Measurements on Co3(AsO4)2(H2O)8 (at 589 nm, middle principal value) yield a refractive index of 1.661.
By experiment, one obtains for K1.6Li0.3Al10.7O17 (β''-alumina, along c) a refractive index of 1.642.
Measurements on Na2Sr2Al2PO4F9 (P21/c, at 589 nm, bøggildite, greatest principal value) yield a refractive index of 1.469.
Measurements on SiC (F-43m, at 500 nm, β, cubic, 298 K) yield a refractive index of 2.664.
By experiment, one obtains for NaAlSiO4 (at 589 nm, nephelite, single value for birefringent crystal) a refractive index of 1.54.
Measurements on ZnS (P63mc, wurtzite, far infrared, below TO phonon (static), 298 K) yield a refractive index of 3.1.
By experiment, one obtains for MgSO4(H2O)7 (at 226 nm, middle principal value, 293 K) a refractive index of 1.5266.
By experiment, one obtains for MgO (at 3033 nm, cubic) a refractive index of 1.6853.
Measurements on Nd0.1Gd0.9Al3(BO3)4 (at 404.7 nm, along c) yield a refractive index of 1.7352.
By experiment, one obtains for KH2PO4 (at 400 nm, in the basal plane) a refractive index of 1.524.
By experiment, one obtains for H4K2Al3(PO4)5(H2O)11 (at 589 nm, greatest principal value) a refractive index of 1.515.
Measurements on CsBr (film, at 250 nm) yield a refractive index of 1.8.
By experiment, one obtains for Fe2(SO4)2(OH)2(H2O)7 (at 589 nm, hohmannite, Knoxville sample, greatest principal value) a refractive index of 1.657.
By experiment, one obtains for NaMnPO4 (Pnma, at 589 nm, natrophilite, middle principal value) a refractive index of 1.674.
Measurements on NaNO2 (at 589 nm, least principal value) yield a refractive index of 1.344.
By experiment, one obtains for NaAlSiO4 (at 589 nm, nepheline, natural, 3.57 wt% K2O, along c) a refractive index of 1.534.
Measurements on LiYF4 (I41/a, at 1060 nm, scheelite, Nd-doped laser crystal, along c) yield a refractive index of 1.4704.
By experiment, one obtains for NH4NO3 (at 589 nm, solid, greatest principal value, 298 K) a refractive index of 1.63.
Measurements on K2Rh2(NH3)4(NO2)8(H2O) (at 589 nm, greatest principal value) yield a refractive index of 1.716.
By experiment, one obtains for LiB3O5 (at 1100 nm, greatest principal value) a refractive index of 1.6045.
Measurements on PbS (average index, visible light) yield a refractive index of 3.91.
By experiment, one obtains for Ag (at 248 nm) a refractive index of 1.298.
Measurements on C (Fd-3m, diamond, red light) yield a refractive index of 2.414.
Measurements on Ta2O5 (film, at 550 nm, listed for 250 C, probably substrate temperature) yield a refractive index of 2.16.
By experiment, one obtains for ZrO2 (film, at 550 nm, substrate at 200 C) a refractive index of 2.05.
Measurements on NaAlSi2O6 (at 589 nm, jadeite) yield a refractive index of 1.656.
Measurements on Gd2GeO5 (at 589 nm, greatest principal value) yield a refractive index of 1.941.
By experiment, one obtains for ZnS (F-43m, at 404.7 nm, sphalerite) a refractive index of 2.549.
By experiment, one obtains for Ca(IO3)2(H2O) (at 589 nm, brueggenite) a refractive index of 1.7985.
By experiment, one obtains for FeTa2O6 (at 589 nm, tantalite, natural mineral, greatest principal value) a refractive index of 2.43.
Measurements on FeTa2O6 (P42/mnm, at 671 nm, tapiolite, natural mineral, in the basal plane) yield a refractive index of 2.27.
Measurements on Ba0.7Sr0.3TiO3 (film, at 632.8 nm, TE modes, 620 nm epitaxial film on MgO(001), strained, in the basal plane) yield a refractive index of 2.1696.